According to lab measurements, LiNbO3 (linear term of quadratic fit about 25 C, along a, 298 K) has a linear thermal expansion coefficient of 15.4 10⁻⁶/K. According to lab measurements, Ag (1000 K) has a linear thermal expansion coefficient of 25.9 10⁻⁶/K. According to lab measurements, Si3N4 (ceramic, mean value) has a linear thermal expansion coefficient of 3.6 10⁻⁶/K. According to lab measurements, Pb (100 K) has a linear thermal expansion coefficient of 25 10⁻⁶/K. According to lab measurements, HfO2 (monoclinic, 523 to 1573 K) has a linear thermal expansion coefficient of 5.8 10⁻⁶/K. In the laboratory, VC shows a linear thermal expansion coefficient of 7.16 10⁻⁶/K. In the laboratory, ThSiO4 (β, monoclinic, along b, 573 K) shows a linear thermal expansion coefficient of 4.8 10⁻⁶/K. According to lab measurements, C (graphite, 800 K) has a linear thermal expansion coefficient of 8.1 10⁻⁶/K.